Values from experiment

Researchers measured La2Ti2O7 (monoclinic layered perovskite) and found that its unit cell is a = 7.811 Å, b = 5.547 Å, c = 13.018 Å. Researchers measured (VO)2(P2O7) (orthorhombic) and found that its unit cell is a = 7.738 Å, b = 9.587 Å, c = 16.59 Å. When KFe3AlSi3O10(OH)2 (powder, biotite, possibly about 6% Al in octahedral sites) is measured, the unit cell is a = 5.391 Å, b = 9.337 Å, c = 10.324 Å. Researchers measured CdGa2Se4 (I-4, thiogallate type (defect chalcopyrite)) and found that its unit cell is a = 5.73 Å. Researchers measured MnFe2O4 (Fd-3m, spinel, 298 K) and found that its unit cell is a = 8.5 Å. When ZrH1.93 (ε, face-centred tetragonal cell, in two-phase Zr-Y hydride, 298 K) is measured, the unit cell is c = 4.45 Å. When Se (hexagonal, A8 type) is measured, the unit cell is a = 4.35 Å, c = 4.96 Å. When KH2P is measured, the unit cell is a = 7.952 Å, b = 4.45 Å, c = 5.275 Å. When Sr0.95Eu0.05Bi2Ta2O9 (ceramic, layered perovskite) is measured, the unit cell is a = 5.526 Å, b = 5.516 Å, c = 24.977 Å. When Al2O3 (R-3c, corundum, 298 K) is measured, the unit cell is a = 4.75 Å, c = 12.97 Å. When Na2.58Al21.81O34 (β-alumina) is measured, the unit cell is a = 5.594 Å, c = 22.53 Å. Researchers measured Ta and found that its unit cell is a = 3.304 Å. When Fe2O3 (α, undoped) is measured, the unit cell is a = 5.019 Å, c = 13.764 Å. When Mn5Si3 (hP16) is measured, the unit cell is a = 6.91 Å. When Mn2Sb is measured, the unit cell is a = 4.1 Å. When HfSe3 is measured, the unit cell is b = 3.722 Å, c = 9.428 Å. When AgAsS2 (R-3, trechmannite) is measured, the unit cell is a = 13.98 Å, c = 9.12 Å. When TiC0.48 (Fm-3m, B1 (NaCl)) is measured, the unit cell is a = 4.296 Å. Researchers measured UGa5Rh (P4/mmm, HoGa5Co type) and found that its unit cell is a = 4.299 Å, c = 6.8 Å. Researchers measured ZnGaInS4 (defect chalcopyrite) and found that its unit cell is a = 5.3 Å, c = 10.5 Å. When SrBr2(H2O)6 (J1_3 type) is measured, the unit cell is a = 8.23 Å, c = 4.16 Å. When Mn3C (orthorhombic, 298 K) is measured, the unit cell is a = 4.545 Å, b = 5.103 Å, c = 6.778 Å. Researchers measured NiFe0.75Cr1.25O4 (Fd-3m, powder, spinel) and found that its unit cell is a = 8.308 Å. Researchers measured Tb3Fe26Cr3 (Nd3(Fe,Ti)29 type) and found that its unit cell is a = 10.56 Å, b = 8.49 Å, c = 9.67 Å. When ThOS (P4/nmm, PbFCl type) is measured, the unit cell is a = 3.973 Å. Researchers measured NaAu2 (Fd-3m, C15) and found that its unit cell is a = 7.85 Å. Researchers measured Zr3Al2 (P42/mnm, tetragonal) and found that its unit cell is a = 7.645 Å, c = 7.012 Å. When Sr(N3)2 (orthorhombic, 298 K) is measured, the unit cell is a = 11.82 Å, b = 11.47 Å, c = 6.08 Å. When Y2CoMnO6 (double perovskite) is measured, the unit cell is a = 5.233 Å, b = 5.593 Å, c = 7.468 Å. Researchers measured FeO (Fm-3m, NaCl type, on Fe boundary) and found that its unit cell is a = 4.311 Å. Researchers measured HgSb4S8 (livingstonite) and found that its unit cell is a = 21.465 Å. Researchers measured V4C3 (fcc) and found that its unit cell is a = 4.16 Å.